Measured properties

Task: give the experimental result for CdS (shear wave polarised along c, propagating perpendicular to c, in the basal plane).
Answer: transverse speed of sound 1.76 km/s

Task: give the experimental result for KMg3AlSi3O10(OH)2 (phlogopite, displacement along [100]; density 2.82 g/cm3, along [001]).
Answer: transverse speed of sound 1.5 km/s

Task: give the experimental result for TeO2 (paratellurite, polarised along [001], along [100], 293 K).
Answer: transverse speed of sound 2.1 km/s

Q: What transverse speed of sound has been measured for Mg2SiO4 (forsterite, displacement along [001], along [100])?
A: 5.019 km/s.

Q: What transverse speed of sound has been measured for CaMgSi2O6 (diopside, displacement along [010], along [101])?
A: 4.17 km/s.

Task: give the experimental result for MgAl2O4 (Fd-3m, spinel, along [100]).
Answer: transverse speed of sound 6.57 km/s

Task: give the experimental result for ZnO (along c).
Answer: transverse speed of sound 2.73 km/s

Task: give the experimental result for RbNiF3 (hexagonal, propagation along X axis, (c11-c12)/2 shear mode, in the basal plane).
Answer: transverse speed of sound 2.7 km/s

Q: What transverse speed of sound has been measured for CoO (Fm-3m, rock salt, Hill average from single-crystal constants, 303 K)?
A: 3.348 km/s.

Q: What transverse speed of sound has been measured for FeAl2O4 (Fd-3m, spinel, polarised in (001) plane, along [001])?
A: 5.585 km/s.

Q: What transverse speed of sound has been measured for Si?
A: 5.84 km/s.

Task: give the experimental result for Na (polarised along [1-10], along [110], 298 K).
Answer: transverse speed of sound 0.84 km/s